Measured properties

CdSiP2 (I-42d) | experimental | melting point 1390 K
TiC | experimental | melting point 3410 K
HF (solid) | experimental | melting point 190.09 K
Pr2Ni3(NO3)12(H2O)24 (congruent, hydrate melting) | experimental | melting point 381.2 K
Eu2(WO4)3 | experimental | melting point 1438 K
As2Te3 (P21/c) | experimental | melting point 635 K
ICN | experimental | melting point 419.85 K
Ni2Ga3 (β', incongruent, peritectic) | experimental | melting point 1168 K
TiO2 (P42/mnm, rutile) | experimental | melting point 2100 K
ReSi1.8 (C11b) | experimental | melting point 2213 K
Fe (δ (bcc)) | experimental | melting point 1809 K
Zn (P63/mmc, hcp) | experimental | melting point 692.73 K
Mg2SiO4 | experimental | melting point 2174 K
NbBe12 (I4/mmm, D2b) | experimental | melting point 1945 K
HgSe | experimental | melting point 1073 K
Ni3Mn | experimental | melting point 1498 K
SrTl2P4O12 (congruent) | experimental | melting point 816 K
Zr | experimental | melting point 2105 K
In2Se3 (α) | experimental | melting point 1163 K
PbF2 | experimental | melting point 1100 K
Ba (β) | experimental | melting point 1003 K
Te3Cl2 (P21/c, monoclinic) | experimental | melting point 511 K
CuGaS2 (I-42d) | experimental | melting point 1550 K
Be2P2O7 (approximate) | experimental | melting point 1573 K